Measured properties

In the laboratory, Fe (atomization enthalpy at 298 K, not 0 K, 298 K) shows a cohesive energy of 416 kJ/mol.
In the laboratory, Al (sublimation enthalpy, standard state) shows a cohesive energy of 324 kJ/mol.
In the laboratory, Te (atomisation enthalpy at 298 K from standard-state element, 298 K) shows a cohesive energy of 197 kJ/mol.
In the laboratory, Ni (enthalpy of atomization at 25 °C, 298 K) shows a cohesive energy of 430 kJ/mol.
In the laboratory, Cd (atomization enthalpy at 0 K, 0 K) shows a cohesive energy of 112 kJ/mol.
In the laboratory, Zr (heat of sublimation at 298 K, 298 K) shows a cohesive energy of 601 kJ/mol.
According to lab measurements, Cr (heat of sublimation) has a cohesive energy of 398 kJ/mol.
According to lab measurements, C (standard enthalpy of atomisation, 298 K) has a cohesive energy of 717 kJ/mol.
According to lab measurements, W (atomisation energy) has a cohesive energy of 837 kJ/mol.
According to lab measurements, Er (enthalpy of atomization) has a cohesive energy of 317 kJ/mol.
According to lab measurements, Ta (atomization enthalpy at 298 K, not 0 K, 298 K) has a cohesive energy of 782 kJ/mol.
In the laboratory, Mn (standard atomisation enthalpy) shows a cohesive energy of 279 kJ/mol.
According to lab measurements, MgO (298 K) has a cohesive energy of 999 kJ/mol.
In the laboratory, Se (grey, atomisation enthalpy) shows a cohesive energy of 227 kJ/mol.
According to lab measurements, B (standard enthalpy of vaporization to monatomic gas at 298 K, 298 K) has a cohesive energy of 560 kJ/mol.
According to lab measurements, Yb (atomization enthalpy at 298 K, not 0 K, 298 K) has a cohesive energy of 156 kJ/mol.